Q: What Vickers hardness has been measured for Si3N4?
A: 2600 kgf/mm².

Q: What Vickers hardness has been measured for Zr0.92Er0.08O1.96 (polycrystal, tetragonal, arc-melted, 50 g load, nominal composition)?
A: 1800 kgf/mm².

Task: give the experimental result for TiN (film, highest value, filtered cathodic arc deposited).
Answer: Vickers hardness 3500 kgf/mm²